Laboratory data

- W (heat of atomization at 25 C, 298 K): cohesive energy (measured) 203 kcal/mol
- Sb (enthalpy of atomization at 300 K, 300 K): cohesive energy (measured) 63 kcal/mol
- Rh (0 K): cohesive energy (measured) 132.7 kcal/mol
- Dy (sublimation enthalpy at 25 C, 298 K): cohesive energy (measured) 71.4 kcal/mol
- Be (heat of atomisation): cohesive energy (measured) 78 kcal/mol
- B (heat of atomization from standard state, 298 K): cohesive energy (measured) 141 kcal/mol
- Na (enthalpy of atomization from standard state, 298 K): cohesive energy (measured) 25.98 kcal/mol
- C (graphite, enthalpy of atomization from standard state, 298 K): cohesive energy (measured) 171.7 kcal/mol
- Th (enthalpy of atomization at 300 K, 300 K): cohesive energy (measured) 137 kcal/mol
- Nd (hcp, heat of sublimation): cohesive energy (measured) 77 kcal/mol
- Pb (standard enthalpy of formation of gaseous atoms): cohesive energy (measured) 46.8 kcal/mol
- Nb (Im-3m, bcc, atomization enthalpy at 298 K, 298 K): cohesive energy (measured) 175 kcal/mol
- Ta (heat of sublimation at 25 C, 298 K): cohesive energy (measured) 185 kcal/mol
- Cs (standard enthalpy of atomization at 298 K, 298 K): cohesive energy (measured) 18.83 kcal/mol
- Fe (heat of atomization at 25 C, 298 K): cohesive energy (measured) 99.83 kcal/mol
- LiBr: cohesive energy (measured) 149 kcal/mol
- Ni (heat of formation of gaseous atoms): cohesive energy (measured) 103 kcal/mol
- Dy (enthalpy of atomisation at 298 K, 298 K): cohesive energy (measured) 68.5 kcal/mol
- Bi (enthalpy of atomisation at 298 K, not 0 K, 298.15 K): cohesive energy (measured) 47.5 kcal/mol
- V (standard enthalpy of atomization at 298 K, 298 K): cohesive energy (measured) 120 kcal/mol
- P (heat of atomization at 300 K or melting point, whichever lower): cohesive energy (measured) 80 kcal/mol
- Ar (fcc, 0 K): cohesive energy (measured) 1.85 kcal/mol
- SiC (β): cohesive energy (measured) 300 kcal/mol
- Zr (P63/mmc, hcp, enthalpy of atomization, 298 K): cohesive energy (measured) 145.4 kcal/mol